Values from experiment

FeSe0.5Te0.5 (bulk value, stated for x = 0.3-0.5 crystals) was studied experimentally, and its superconducting temperature equals 15 K.
As measured, HgBa2Ca4Cu5O12 (Hg1245, ideal formula given) is found to have a superconducting temperature of 108 K.
LaSi2 (tetragonal) was studied experimentally, and its superconducting temperature equals 2.3 K.
Y2C3 (I-43d, Pu2C3 type, high-Tc phase, synthesized under high pressure) was studied experimentally, and its superconducting temperature equals 18 K.
Cu50Sn50 (amorphous, metallic glass) was studied experimentally, and its superconducting temperature equals 3 K.
B2Ba0.67Pt3 (B2BaPt3 type (hP12)) was studied experimentally, and its superconducting temperature equals 5.6 K.
As measured, V3Au is found to have a superconducting temperature of 3.2 K.
Nb (after shock loading to 78 GPa) was studied experimentally, and its superconducting temperature equals 9.2 K.
As measured, Nb3Sn (film, A-15, saturated value after heavy 2 MeV 4He irradiation damage) is found to have a superconducting temperature of 2.95 K.
C4RbHg0.7 (stage 1; Hg content approximate) was studied experimentally, and its superconducting temperature equals 0.99 K.
As measured, ErRh4B4 (reentrant, normal again below 0.93 K) is found to have a superconducting temperature of 8.7 K.
As measured, RbBi0.6C8 (α, stage 2) is found to have a superconducting temperature of 1.5 K.
As measured, YBa2Cu2.7Zn0.3O7 (onset; nominal O7) is found to have a superconducting temperature of 15 K.
PdTe2 was studied experimentally, and its superconducting temperature equals 1.7 K.
Nb3Ge (A-15) was studied experimentally, and its superconducting temperature equals 23 K.
As measured, HgIn is found to have a superconducting temperature of 3.16 K.
Mo3Ge (Pm-3n, A15, before irradiation) was studied experimentally, and its superconducting temperature equals 1.5 K.
As measured, Nb0.95Ti0.05N0.83C0.04 (Fm-3m, B1 (NaCl), onset; metal ratio nominal, N and C contents analysed) is found to have a superconducting temperature of 17.3 K.
Mo was studied experimentally, and its superconducting temperature equals 1 K.
BaBi3 was studied experimentally, and its superconducting temperature equals 5.6 K.
Tl2Ba2Ca3Cu4O12 (tetragonal, approximate value) was studied experimentally, and its superconducting temperature equals 115 K.
Nb3Al was studied experimentally, and its superconducting temperature equals 18.9 K.
Nb3Ge (Pm-3n, film, A15, CVD on Nb tape) was studied experimentally, and its superconducting temperature equals 20.1 K.
As measured, CW2 (L'3) is found to have a superconducting temperature of 2.74 K.